Laboratory data

Researchers measured Na2GeS3 (monoclinic) and found that its unit cell is b = 15.285 Å. Researchers measured VCl3 (R-3, DO5) and found that its unit cell is a = 6.02 Å, c = 17.38 Å. When BeTe (F-43m, zinc blende, 298 K) is measured, the unit cell is a = 5.622 Å. When Zn (hcp) is measured, the unit cell is a = 2.66 Å, c = 4.95 Å. Researchers measured Pu (powder, β, I2/m setting, 366 K) and found that its unit cell is a = 9.227 Å, b = 10.45 Å, c = 7.824 Å. When MnO2 (Fd-3m, λ (spinel type), Li removed by acid leaching) is measured, the unit cell is a = 8.041 Å. Researchers measured FeS2 (Pa-3, pyrite, natural mineral) and found that its unit cell is a = 5.4 Å. When Cu0.5Co1.25Sn1.25S4 (Fd-3m, spinel) is measured, the unit cell is a = 10.21 Å. When LuOBr (P4/nmm, PbFCl type) is measured, the unit cell is a = 3.77 Å, c = 8.387 Å. Researchers measured Fe20C9 (orthorhombic) and found that its unit cell is a = 9.06 Å, b = 15.69 Å, c = 7.94 Å. When SrRb2P4O12 (I-4) is measured, the unit cell is a = 7.585 Å, c = 10.28 Å. Researchers measured MnNiSi (P63/mmc, hexagonal Ni2In type, 1273 K) and found that its unit cell is a = 4.04 Å, c = 5.38 Å. Researchers measured AuAl2 (Fm-3m, fluorite, 298 K) and found that its unit cell is a = 6 Å. Researchers measured PbSc0.5Ta0.5O3 (Pm-3m, cubic perovskite) and found that its unit cell is a = 4.08 Å. Researchers measured NiSi2 (Fm-3m, C1) and found that its unit cell is a = 5.4 Å. Researchers measured Ni3Al (polycrystal) and found that its unit cell is a = 3.57 Å. When Tb0.22La0.78Sc3(BO3)4 (R32, powder, huntite, flux-grown crystal, composition by XRF at crystal centre (edge slightly Tb-richer)) is measured, the unit cell is a = 9.803 Å, c = 7.96 Å. When Ge (diamond) is measured, the unit cell is a = 5.658 Å. Researchers measured Au0.80In0.20 (P63/mmc, powder, hcp ζ, quenched from 475 °C, 303 K) and found that its unit cell is a = 2.916 Å, c = 4.792 Å. When Mg0.9Fe0.1SiO3 (powder, majorite garnet, nominal composition, some Fe3+, trace stishovite) is measured, the unit cell is a = 11.533 Å. Researchers measured YTaO4 (M'-fergusonite, P2/a) and found that its unit cell is a = 5.292 Å, b = 5.451 Å, c = 5.11 Å. When Dy(Co0.84Mo0.16)12 (I4/mmm, ThMn12 type) is measured, the unit cell is a = 8.415 Å, c = 4.707 Å. When Er3Ni2.8Ga8.2 (La3Al11 type) is measured, the unit cell is a = 4.13 Å, b = 12.25 Å, c = 9.41 Å. Researchers measured RbH2PO4 (ferroelectric, 145 K) and found that its unit cell is a = 10.696 Å, b = 10.794 Å, c = 7.26 Å.